Values from experiment

When SmH3 (hcp, to fcc) is measured, the transition pressure is 2 GPa.
Researchers measured Ca (Fm-3m, fcc, to bcc) and found that its transition pressure is 19 GPa.